## NiSO4(H2O)6 (tetragonal, relative density, water = 1)
Experimental results
density: 2.07 g/cm³

## SnO2 (cassiterite, specific gravity)
Experimental results
density: 6.95 g/cm³

## HgO (red form, 300.5 K)
Experimental results
density: 11.08 g/cm³

## InAs
Experimental results
density: 5.7 g/cm³

## LiReO4(H2O)2
Experimental results
density: 3.69 g/cm³

## Mo (wire, 298 K)
Experimental results
density: 10.2 g/cm³

## CsBr (298 K)
Experimental results
density: 4.46 g/cm³

## MnO(OH) (monoclinic, 298 K)
Experimental results
density: 4.3 g/cm³